As measured, AuSc (against Pt source, for Au, 4.2 K) is found to have an isomer shift of 6.21 mm/s. As measured, EuPt2 (relative to EuF3/SmF3, 151Eu 21.6 keV, for Eu, 298 K) is found to have an isomer shift of -8.53 mm/s. As measured, Ni0.8Fe0.2H0.044 (fcc, relative to 57Co in Rh source at 4.2 K, for Fe, 4.2 K) is found to have an isomer shift of -0.098 mm/s. As measured, FeSb2 (löllingite, relative to metallic Fe, for Fe, 298 K) is found to have an isomer shift of 0.45 mm/s. K2OsF6 (36.2 keV line of 189Os, relative to 189Ir metal source, for Os) was studied experimentally, and its isomer shift equals 1.64 mm/s. As measured, Au (against Pt source at 4.2 K, for Au) is found to have an isomer shift of -1.223 mm/s. KAl3Si3O10(OH)2 (muscovite, relative to metallic iron; Fe2+ impurity, trans octahedral site, for Fe, 298 K) was studied experimentally, and its isomer shift equals 1.1 mm/s. FeTe2 (marcasite, centre shift vs Fe, octahedral Fe2+, for Fe, 298 K) was studied experimentally, and its isomer shift equals 0.47 mm/s. As measured, K2SnS3 (relative to BaSnO3 source at room temperature, for Sn, 77 K) is found to have an isomer shift of 1.27 mm/s. (Y0.84Sr0.16)Sr2Cu2.77Fe0.01(SO4)0.22O6.12 (Pmmm, polycrystal, vs metallic Fe at RT; species A, fourfold planar Cu(1) site, for Fe, 298 K) was studied experimentally, and its isomer shift equals 0.085 mm/s. Ba0.4La0.6CoO3 (relative to Fe; high-spin Fe3+ line, 57Co-doped sample as source, for Fe, 300 K) was studied experimentally, and its isomer shift equals 0.53 mm/s. YBa2Cu2.95Fe0.05O7 (relative to bcc Fe; component D-4 (Cu1 site); slow-cooled in air from 1193 K, oxygen content 7-x, for Fe, 298 K) was studied experimentally, and its isomer shift equals -0.16 mm/s.